Laboratory data

[experimental] ZnO (from conduction band level relative to vacuum): electron affinity = 4.1 eV
[experimental] TiO2 (film, undoped, plasma-enhanced ALD, from UPS valence band edge plus band gap): electron affinity = 3.9 eV
[experimental] Lu2O3: electron affinity = 2 eV
[experimental] Sb2Se3 (film, hydrazine solution-processed): electron affinity = 3.9 eV
[experimental] SiC (P63mc, 4H): electron affinity = 3.17 eV
[experimental] RbI: electron affinity = 1.1 eV
[experimental] ZnO: electron affinity = 4.4 eV
[experimental] C (Fd-3m, (111) face, diamond, argon-plasma-exposed surface, natural type IIb): electron affinity = 1 eV
[experimental] C (Fd-3m, (110) face, diamond, clean surface): electron affinity = 0.6 eV
[experimental] SnO2: electron affinity = 4.22 eV
[experimental] InN: electron affinity = 5.7 eV
[experimental] InSb (77 K): electron affinity = 4.59 eV